{"formula": "KNbO3 (at 1064 nm, orthorhombic, d33)", "source": "measured", "second-harmonic coefficient [pm/V]": -19.58}
{"formula": "CuGaSe2 (at 10600 nm, tetragonal, d36)", "source": "measured", "second-harmonic coefficient [pm/V]": 27}
{"formula": "AlN (d33)", "source": "measured", "second-harmonic coefficient [pm/V]": -6.3}
{"formula": "ZnGeP2 (given as d_NL)", "source": "measured", "second-harmonic coefficient [pm/V]": 75}
{"formula": "LiNbO3 (R3c, at 1060 nm, d22, near-stoichiometric)", "source": "measured", "second-harmonic coefficient [pm/V]": 2.5}
{"formula": "KNbO3 (at 1064 nm, d32, mm2 phase)", "source": "measured", "second-harmonic coefficient [pm/V]": 11.34}
{"formula": "Li2B4O7 (tetragonal, d31)", "source": "measured", "second-harmonic coefficient [pm/V]": 0.12}
{"formula": "LiNbO3 (3m, d22, congruent (Li/Nb 0.946), fundamental 1064 nm where available)", "source": "measured", "second-harmonic coefficient [pm/V]": 2.3}
{"formula": "Ba2NaNb5O15 (d24)", "source": "measured", "second-harmonic coefficient [pm/V]": 12.4}
{"formula": "AgGaGe5Se12 (d31)", "source": "measured", "second-harmonic coefficient [pm/V]": 29}
{"formula": "AgGaSe2 (at 10591 nm, d36)", "source": "measured", "second-harmonic coefficient [pm/V]": 39.5}
{"formula": "Ba2NaNb5O15 (at 1064 nm, d33)", "source": "measured", "second-harmonic coefficient [pm/V]": -17.6}
{"formula": "BaMgF4 (at 1064 nm, d33)", "source": "measured", "second-harmonic coefficient [pm/V]": 0.016}
{"formula": "BiB3O6 (d13)", "source": "measured", "second-harmonic coefficient [pm/V]": -1.3}
{"formula": "LiH2PO3 (at 1064 nm, d33, relative to quartz d11)", "source": "measured", "second-harmonic coefficient [pm/V]": 0.45}
{"formula": "RbTiOAsO4 (at 1064 nm, d32, measured relative to KDP d36)", "source": "measured", "second-harmonic coefficient [pm/V]": 4.6}